{"formula": "BaTiO3 (ceramic, poled piezoelectric ceramic)", "source": "experimental", "static permittivity": 1700}
{"formula": "Sr2CrNbO6 (ceramic, microwave)", "source": "experimental", "static permittivity": 35}
{"formula": "C (diamond, 1-10 kHz)", "source": "experimental", "static permittivity": 5.7}
{"formula": "CaMg(CO3)2 (dolomite, natural mineral)", "source": "experimental", "static permittivity": 8.45}
{"formula": "Bi4Ti2.95(Mn0.3333Nb0.6667)0.05O12 (ceramic, at 1 MHz, 298 K)", "source": "experimental", "static permittivity": 150}
{"formula": "YBa2NbO6 (ceramic, at 4.9 GHz, 300 K)", "source": "experimental", "static permittivity": 29}
{"formula": "(LaAlO3)0.3(Sr2AlTaO6)0.7", "source": "experimental", "static permittivity": 22.7}
{"formula": "SrTiO3 (film, at 500 kHz, 380 nm step-flow homoepitaxial film, +0.8 V bias compensating electrode asymmetry, along [100], 4.2 K)", "source": "experimental", "static permittivity": 12700}